Reported measurements

Task: give the experimental result for La0.6Sr0.4FeO3 (film, tetragonal perovskite, 100 nm epitaxial film strained on SrTiO3 (001)).
Answer: Néel temperature 250 K

Task: give the experimental result for ZnFe2O4 (Fd-3m, normal spinel, annealed).
Answer: Néel temperature 9.5 K

Task: give the experimental result for NiCl2(H2O)4 (monoclinic).
Answer: Néel temperature 2.99 K

Task: give the experimental result for CoCO3.
Answer: Néel temperature 18 K

Q: What Néel temperature has been measured for CoO (Fm-3m, rock salt)?
A: 290 K.

Task: give the experimental result for Eu (bcc, first-order transition).
Answer: Néel temperature 89 K

Q: What Néel temperature has been measured for CrSe?
A: 270 K.

Task: give the experimental result for Sm (bulk).
Answer: Néel temperature 106 K

Q: What Néel temperature has been measured for HoCo2Si2?
A: 11.2 K.

Q: What Néel temperature has been measured for DyBa2Cu3O6.9 (rare-earth ordering, oxygen-rich, oxygen deficiency about 0.1)?
A: 0.9 K.

Q: What Néel temperature has been measured for Cr2O3 (corundum)?
A: 307 K.

Task: give the experimental result for TbCo1.8B2.
Answer: Néel temperature 19 K

Task: give the experimental result for GdCo2Si2.
Answer: Néel temperature 46.4 K

Task: give the experimental result for Tb0.691Y0.309.
Answer: Néel temperature 183 K

Task: give the experimental result for Rb2MnBr4(H2O)2 (P-1).
Answer: Néel temperature 3.33 K

Task: give the experimental result for Sr2NiWO6 (I4/m, powder, tetragonal double perovskite, nanocrystalline, 49 nm crystallites).
Answer: Néel temperature 57 K

Task: give the experimental result for PrMnSi2 (Cmcm, TbFeSi2 type, Pr sublattice ordering, ferromagnetic above).
Answer: Néel temperature 35 K

Task: give the experimental result for KFeF4.
Answer: Néel temperature 138 K

Q: What Néel temperature has been measured for Ce3PtIn11 (upper transition T1, paramagnetic to first antiferromagnetic phase, in 0.1 T)?
A: 2.15 K.

Q: What Néel temperature has been measured for Ho (P63/mmc, hcp, paramagnetic to helical)?
A: 130 K.

Task: give the experimental result for Cr0.982Mn0.018.
Answer: Néel temperature 523 K

Task: give the experimental result for LiCrS2.
Answer: Néel temperature 55 K

Q: What Néel temperature has been measured for GdCu2?
A: 41 K.

Task: give the experimental result for CaFeSi2O6 (hedenbergite).
Answer: Néel temperature 38 K

Q: What Néel temperature has been measured for Sr2CoGe2O7?
A: 6.5 K.

Q: What Néel temperature has been measured for Mn1.80Co0.20Sb (first-order ferrimagnetic to antiferromagnetic transition on cooling)?
A: 160 K.

Q: What Néel temperature has been measured for Pr2Ru2O7 (Fd-3m, pyrochlore, Ru sublattice ordering)?
A: 160 K.

Q: What Néel temperature has been measured for CePd2Si2?
A: 10.2 K.

Q: What Néel temperature has been measured for Er0.20Dy0.80 (approximate)?
A: 165 K.

Task: give the experimental result for Pr0.7Ca0.3MnO3.
Answer: Néel temperature 170 K

Task: give the experimental result for MnFe2F8(H2O)2.
Answer: Néel temperature 156 K

Q: What Néel temperature has been measured for Mn0.778Ge0.201Fe0.021 (annealed)?
A: 373 K.